Experimental results

PbSO4 (at 623.9 nm, anglesite, least principal value, 291 K) | measured | refractive index 1.8735
RbF (at 589 nm) | measured | refractive index 1.397